WC (hexagonal) by measurement -> density 16 g/cm³
MgAl2O4 (Fd-3m, spinel, natural sample, Ceylon) by measurement -> density 3.6 g/cm³
CsInSiSnSe6 (calculated from X-ray cell) by measurement -> density 4.8 g/cm³
ZnSe (F-43m, stilleite, calculated from X-ray cell) by measurement -> density 5.3 g/cm³
Ca2SiO4 (Pnma, olivine, from X-ray cell) by measurement -> density 3 g/cm³
NaAlSi3O8 (albite, typical average for mineral) by measurement -> density 2.6 g/cm³
Ce (HCP) by measurement -> density 6.7 g/cm³
Ca10(PO4)6(OH)2 (ceramic, hydroxyapatite, sintered, >99.2%) by measurement -> density 3.2 g/cm³